Experimental results

Q: What extinction coefficient has been measured for NbSi2 (P6222, at 12398 nm, C40, in the basal plane)?
A: 18.

Task: give the experimental result for Zn (at 589 nm).
Answer: extinction coefficient 4.7

Q: What extinction coefficient has been measured for C (at 1e+06 nm, diamond, at 300 GHz, partly sample-dependent)?
A: 0.0005.

Task: give the experimental result for Ag (at 589 nm, 300 K).
Answer: extinction coefficient 4